| Material | $E_g$ (eV) |
|---|---|
| Cu2CeSe3 | 0.22 |
| cerium(III) sulfide | 2.0 |